CuAlGaO₄ has a band gap of around 1.87 eV. The band gap of Hg₂Ta₂O₇ is 1.8 eV.